## W2B5
Lab-measured results
melting point: 2300 °C

## LaI2
Lab-measured results
melting point: 820 °C